Task: give the experimental result for CuPb13Sb7S24 (meneghinite, subcell, supercell ignored).
Answer: unit cell a = 24.06 Å, b = 4.13 Å, c = 11.36 Å